YAl (incongruent (peritectic decomposition)) | measured | melting point 1130 °C